composition	unit cell (experimental)
Ti36Mn50V10Zr4 (P63/mmc, C14 Laves)	a = 4.93 Å, c = 8.07 Å
AgPbSbS3 (freieslebenite, monoclinic)	b = 12.81 Å